Table 7. Bandgap of some solids
Material	$E_g$ (eV)
praseodymium disilicide (PrSi₂)	0
rhenium disilicide (ReSi₂)	0.13
Cu₂SiS₃	2.56
YAl₂Si₂	0
CaIrSi₃	0
magnesium silicon phosphide	2.03